{"formula": "Fe (α, for Al, 1173 to 1373 K)", "source": "lab-measured", "diffusion prefactor D0 [cm²/s]": 5.2}
{"formula": "H2O (P63/mmc, ice Ih, for H)", "source": "lab-measured", "diffusion prefactor D0 [cm²/s]": 15}